Laboratory data

composition & method & unit cell \\
\hline
Ag2Se (β, orthorhombic) & experiment & a = 4.333 Å, b = 7.062 Å, c = 7.761 Å \\
La3Ga5.5Nb0.5O14 (P321, langasite type, sample 1, slightly La- and O-deficient) & experiment & a = 8.228 Å, c = 5.127 Å \\
SrBi2Nb2O9 (Aurivillius n=2) & experiment & a = 5.516 Å, b = 5.514 Å, c = 25.083 Å \\
Cr2AlC & experiment & a = 2.86 Å, c = 12.8 Å \\
Ca2ZnSi2O7 (P-421m, hardystonite) & experiment & a = 7.85 Å, c = 5 Å \\
BeO (P63mc, bromellite (zincite type), 299 K) & experiment & a = 2.698 Å, c = 4.377 Å \\
TbNi12B6 (298 K) & experiment & a = 9.536 Å, b = 7.382 Å, c = 10.991 Å \\
Na2Te (Fm-3m, antifluorite) & experiment & a = 7.314 Å \\
TbNi4B (P6/mmm, 298 K) & experiment & a = 4.994 Å \\
Co4GaGe3 (P213, B20) & experiment & a = 4.63 Å \\
ZrO2 (monoclinic) & experiment & a = 5.151 Å, b = 5.212 Å, c = 5.317 Å \\
Sr3Ti2O7 (I4/mmm, Ruddlesden-Popper n=2) & experiment & a = 3.899 Å, c = 20.308 Å \\
Ne (Fm-3m, fcc (A1), 4.25 K) & experiment & a = 4.464 Å \\
MgGeO3 (R-3, ilmenite type, high-pressure phase) & experiment & a = 4.933 Å, c = 13.734 Å \\
Nb2O5 (α, monoclinic) & experiment & a = 21.16 Å, b = 3.822 Å, c = 19.35 Å \\
AlSi5N7O (β) & experiment & c = 2.937 Å \\
Hg3Tl4As8Sb2S20 (vrbaite) & experiment & b = 23.32 Å \\
U2N3 (P-3m1, La2O3 type) & experiment & a = 3.69 Å, c = 5.83 Å \\
Ca3N2 (orthorhombic) & experiment & a = 17.82 Å, b = 11.56 Å, c = 3.58 Å \\
Sn2Co3S1.6Se0.4 (rhombohedral) & experiment & a = 5.383 Å, c = 13.309 Å \\
CaMnSb2 (SrZnSb2 type) & experiment & a = 22.11 Å, b = 4.312 Å, c = 4.344 Å \\
Li2LaTa2O7 (I4/mmm, Ruddlesden-Popper n=2) & experiment & a = 3.925 Å, c = 19.089 Å \\
InP (F-43m, zincblende) & experiment & a = 5.873 Å \\
Au2Cd (ζ, hP2) & experiment & a = 2.93 Å \\
Cu2P4O12 (Cu2P4O12 type cyclotetraphosphate) & experiment & a = 12.552 Å, b = 8.083 Å, c = 9.573 Å \\
Ni2MnGa (modulated tetragonal martensite, low-temperature martensite, pseudo-cubic L2_1 axes) & experiment & a = 5.9 Å \\
Be2(PO4)(OH)(H2O)4 (moraesite) & experiment & a = 8.55 Å, c = 7.13 Å \\
Na0.2Ca0.8Al1.8Si2.2O8 (bytownite) & experiment & a = 8.17 Å, b = 12.87 Å, c = 14.18 Å \\
KFCa4(Si2O5)4(H2O)8 (P4/mnc, apophyllite) & experiment & a = 9 Å, c = 15.84 Å \\
Pd0.8Rh0.2Te2 (P-3m1, polycrystal, CdI2 type) & experiment & a = 4.018 Å, c = 5.16 Å \\
DyCo12B6 (R-3m, SrNi12B6 type, 298 K) & experiment & a = 9.455 Å \\
Na8Eu2(Si2Te6)2 & experiment & c = 8.432 Å \\